Values from experiment

MgSiO3 (I, 298.15 K) was studied experimentally, and its formation enthalpy equals -1550 kJ/mol.
As measured, InBr (298 K) is found to have a formation enthalpy of -175 kJ/mol.
HIO3 (298 K) was studied experimentally, and its formation enthalpy equals -230 kJ/mol.
As measured, CdSO4 (298 K) is found to have a formation enthalpy of -926 kJ/mol.
VO2Cl (298 K) was studied experimentally, and its formation enthalpy equals -767 kJ/mol.
Sn (Fd-3m, grey, 298 K) was studied experimentally, and its formation enthalpy equals -2.1 kJ/mol.
As measured, CsO2 (298 K) is found to have a formation enthalpy of -286 kJ/mol.
Ag2O (298 K) was studied experimentally, and its formation enthalpy equals -30 kJ/mol.
U(SO4)2 (298.15 K) was studied experimentally, and its formation enthalpy equals -2320 kJ/mol.
Ce(OH)3 (amorphous) was studied experimentally, and its formation enthalpy equals -1410 kJ/mol.
Li2O was studied experimentally, and its formation enthalpy equals -591 kJ/mol.
CaSeO3(H2O) (product assumed to be monohydrate, incomplete reaction not corrected, 298.15 K) was studied experimentally, and its formation enthalpy equals -1320 kJ/mol.
As measured, GaI3(NH3)6 is found to have a formation enthalpy of -978 kJ/mol.
As measured, ICl (α, 298 K) is found to have a formation enthalpy of -35 kJ/mol.
As measured, ZnWO4 (298 K) is found to have a formation enthalpy of -1240 kJ/mol.
As measured, Al2O3(H2O) (Cmcm, boehmite, 298 K) is found to have a formation enthalpy of -1980 kJ/mol.
Cr3Si (298 K) was studied experimentally, and its formation enthalpy equals -142 kJ/mol.
As measured, ThC2 (monoclinic, 298 K) is found to have a formation enthalpy of -122 kJ/mol.
PCl5 (298 K) was studied experimentally, and its formation enthalpy equals -446 kJ/mol.
YF3 (orthorhombic) was studied experimentally, and its formation enthalpy equals -1720 kJ/mol.
SrF2 (298 K) was studied experimentally, and its formation enthalpy equals -1220 kJ/mol.
As measured, PbO2 (298 K) is found to have a formation enthalpy of -277 kJ/mol.
As measured, TlCl (cubic) is found to have a formation enthalpy of -204 kJ/mol.
AlO(OH) (diaspore, 298 K) was studied experimentally, and its formation enthalpy equals -1000 kJ/mol.
Ca(OH)2 (298.15 K) was studied experimentally, and its formation enthalpy equals -986 kJ/mol.
SbCl3 (orthorhombic, 298 K) was studied experimentally, and its formation enthalpy equals -382 kJ/mol.
Cs3AsO4 (298.15 K) was studied experimentally, and its formation enthalpy equals -1670 kJ/mol.
As measured, RbHSO4 (298 K) is found to have a formation enthalpy of -1150 kJ/mol.
MoC (298 K) was studied experimentally, and its formation enthalpy equals -8.4 kJ/mol.
As measured, Ni2B (tetragonal, 298 K) is found to have a formation enthalpy of -64 kJ/mol.
SnS (298 K) was studied experimentally, and its formation enthalpy equals -100 kJ/mol.
As measured, PrH2 (cubic, 298 K) is found to have a formation enthalpy of -200 kJ/mol.